Experimental results

Experiment gives UO2Cl2(H2O)3 (Pnma, 298 K) a formation enthalpy of -521.7 kcal/mol.

Experiments find that WCl2 (298 K) has a formation enthalpy of -61 kcal/mol.